Experimental results

[experimental] W (approximate average value, 277 K): density = 19 g/cm³
[experimental] Cs4(UO2)7(WO5)3O3 (P21/c, monoclinic, X-ray density): density = 6.2 g/cm³
[experimental] ScF3 (293 K): density = 2.5 g/cm³
[experimental] NbC (cubic): density = 7.6 g/cm³
[experimental] Al3Mg2 (β): density = 2.2 g/cm³
[experimental] Mg1.4Fe0.6SiS4 (orthorhombic, calculated from lattice parameters): density = 2.7 g/cm³
[experimental] KBr (1003 K): density = 2.5 g/cm³
[experimental] CaSn(BO3)2 (R-3, nordenskiöldine, X-ray density from cell): density = 4.2 g/cm³